Reported measurements

[measured] Ge (light holes): hole mass = 0.0415 m_e
[measured] Ge (heavy holes): hole mass = 0.336 m_e
[measured] GaAs (p-type, cyclotron mass, B along [110], light holes, 77 K): hole mass = 0.09 m_e
[measured] InAs (F-43m, zincblende, split-off, averaged): hole mass = 0.14 m_e
[measured] ZnO (P63mc, wurtzite, A valence band, along c): hole mass = 0.59 m_e
[measured] GeTe (α, light holes): hole mass = 1.15 m_e
[measured] GaAs (heavy holes): hole mass = 0.475 m_e
[measured] PbTe (band edge, L valley, T <= 8 K, transverse): hole mass = 0.026 m_e
[measured] Ge (300 K): hole mass = 0.37 m_e
[measured] ZnTe (300 K): hole mass = 0.6 m_e
[measured] CdS (P63mc, wurtzite): hole mass = 0.8 m_e
[measured] InTe (I4/mcm, tetragonal): hole mass = 0.26 m_e